Q: What standard entropy has been measured for CaCO3 (298 K)?
A: 89 J/(mol K).